| formula | Young's modulus [GPa], experimental |
|---|---|
| Y2O3 | 169 |
| Au (minimum over directions, along [100]) | 41.19 |
| Cu (polycrystal, 99.99% oxygen-free copper, as-manufactured rod, 293 K) | 118 |
| SiO2 (amorphous, fused silica fibre) | 72 |
| Cu (along [100], 293 K) | 67 |
| Hf (hcp, 293 K) | 140 |
| Al (approximate value) | 65 |
| Al2O3 (R-3c, sapphire, approximate value) | 420 |
| TiAl (P4/mmm, polycrystal, L1_0 (gamma), single-phase, composition off-stoichiometric, as extruded, 298 K) | 161 |
| Be (polycrystal, commercial-purity grade I-70A) | 289 |
| Si ((100) face, along [110]) | 169 |
| SiC (ceramic, pressureless sintered, 3.12 g/cm3, 293 K) | 410 |
| Nb (bcc) | 103.4 |
| PbNb2O6 (ceramic, poled ceramic, along poling axis) | 60 |
| Ti2AlC (MAX phase) | 277 |
| Re | 480 |
| Nb (polycrystal, random orientation) | 103 |
| TiN (Fm-3m, film, rock-salt) | 330 |
| HfC (cubic) | 424 |
| Ag (polycrystal, tape vacuum annealed at 800 C, mainly {110}<uvw> texture, 77 K) | 80 |
| BN (cubic) | 973 |
| CoSn3 | 98 |
| TiC (ceramic, hot-pressed, 298 K) | 450 |
| SiO2 (amorphous, film, thermally grown on Si) | 83 |
| Ti (polycrystal, as cast, 298 K) | 108 |
| SiO2 (amorphous, film, LPCVD, 1-3 um thick) | 61 |
| Si3N4 (ceramic, reaction-bonded and sintered) | 310 |
| MgO | 303 |
| Bi0.5Sb1.5Te3 (initial sample before powdering, 4 mass% excess Te) | 54.5 |
| Si (any direction in a (111) plane, 298 K) | 169 |
| Ni (polycrystal, tensile modulus) | 207 |
| SiC (ceramic, commercial armour ceramic, density 3.15 g/cm3) | 410 |